Measured properties

Q: What shear modulus has been measured for Al2SiO5 (andalusite, isotropic aggregate value, 298 K)?
A: 99.1 GPa.

Task: give the experimental result for W (polycrystal, typical value, isotropic, 298 K).
Answer: shear modulus 157 GPa

Task: give the experimental result for Au (fcc, 293 K).
Answer: shear modulus 28 GPa

Task: give the experimental result for Na1.87Mg1.18Si4.94O12 (majorite garnet, 298 K).
Answer: shear modulus 115 GPa

Q: What shear modulus has been measured for Th (quasi-isotropic, 298 K)?
A: 26.89 GPa.

Q: What shear modulus has been measured for RbCaF3 (Pm-3m, cubic perovskite, Hill average of measured single-crystal elastic constants, 298 K)?
A: 27.28 GPa.

Task: give the experimental result for Co2SiO4 (isotropic average, 500 K).
Answer: shear modulus 60.7 GPa

Task: give the experimental result for Al2O3 (R-3c, ceramic, alpha, cold-pressed, zero porosity, 298 K).
Answer: shear modulus 164.7 GPa

Q: What shear modulus has been measured for Au?
A: 27 GPa.

Q: What shear modulus has been measured for Pd (Fm-3m, fcc)?
A: 51.1 GPa.

Task: give the experimental result for Ni (Fm-3m, fcc).
Answer: shear modulus 78.7 GPa

Task: give the experimental result for Fe (Im-3m, bcc, along [110], 298 K).
Answer: shear modulus 66.2 GPa

Q: What shear modulus has been measured for LiBr (Fm-3m, rock salt, Hill average of single-crystal elastic constants, 295 K)?
A: 15.06 GPa.

Task: give the experimental result for B4C (ceramic).
Answer: shear modulus 199 GPa

Task: give the experimental result for EuF2 (Fm-3m, fluorite, Hill average of single-crystal constants, 300 K).
Answer: shear modulus 30.79 GPa

Q: What shear modulus has been measured for SiC (ceramic, α, sintered, 298 K)?
A: 178 GPa.

Task: give the experimental result for Al2O3 (R-3c, ceramic, alpha, hot-pressed, zero porosity, 298 K).
Answer: shear modulus 160.4 GPa

Task: give the experimental result for Si3N4 (ceramic, hot-pressed with MgO sintering aid, 298 K).
Answer: shear modulus 120 GPa

Task: give the experimental result for Zr (polycrystal, arc-melted sponge Zr, 298 K).
Answer: shear modulus 36 GPa

Q: What shear modulus has been measured for Ni (polycrystal, commercially pure nickel, grade Ni200, 299 K)?
A: 79.6 GPa.

Task: give the experimental result for CaMgSiO4 (monticellite (olivine), isotropic average, 298 K).
Answer: shear modulus 55.2 GPa

Q: What shear modulus has been measured for Fe2SiO4 (600 K)?
A: 48 GPa.

Q: What shear modulus has been measured for Zn (low reliability)?
A: 43 GPa.

Q: What shear modulus has been measured for Si?
A: 64.1 GPa.